Experimental results

compound & method & static permittivity \\
\hline
Sm0.4Y0.6TiNbO6 (ceramic, at microwave frequency) & experiment & 20.5 \\
KAlSi3O8 (microcline, at 50 Hz) & experiment & 5.6 \\
EuO (cubic, bulk value) & experiment & 23.9 \\
NaNO2 (orthorhombic, eps22, clamped, along axis 2) & experiment & 5.2 \\
InAs & experiment & 15.5 \\
Ba0.2Sr0.8La4Ti4O15 (ceramic, microwave frequency) & experiment & 46.1 \\
TiO2 (P42/mnm, rutile, mean over crystal directions) & experiment & 114 \\
Pb(Zr0.975Ti0.025)O3 (ceramic, with 1 wt% Nb2O5 added, 295 K) & experiment & 250 \\
CaMg(CO3)2 (dolomite, at about 100 MHz, along c) & experiment & 6.8 \\
PbTa2O6 (approximate, at 10 kHz, in the basal plane, 298 K) & experiment & 300 \\
Li2B4O7 (constant stress (unclamped), along a, 298 K) & experiment & 9.33 \\
BaNd5Ti7Ta3O30 (ceramic, tungsten bronze, at 1 MHz, 298 K) & experiment & 70 \\
CaWO4 (ceramic, microwave frequency) & experiment & 8.7 \\
TeO2 (paratellurite, clamped (constant strain), in the basal plane) & experiment & 22.7 \\
BaF2 (at 2 MHz) & experiment & 7.33 \\
BaTiO3 (ceramic, poled, along poling axis, constant stress (free)) & experiment & 1900 \\